Experimental results

## TiO (293 K)
Experimental results
density: 4.9 g/cm³

## Cr2AlC (MAX phase, theoretical density from lattice constants)
Experimental results
density: 5.2 g/cm³

## LiRbB4O7 (calculated from X-ray cell)
Experimental results
density: 2.6 g/cm³

## TaC (cubic, 293 K)
Experimental results
density: 14 g/cm³

## Al2O3 (ceramic, 99.9% pure, 298 K)
Experimental results
density: 4 g/cm³

## NaK2InP2 (orthorhombic)
Experimental results
density: 2.8 g/cm³

## Li3P (P63/mmc, hexagonal, calculated from X-ray cell)
Experimental results
density: 1.4 g/cm³

## PdNiAs (majakite, calculated from cell)
Experimental results
density: 10 g/cm³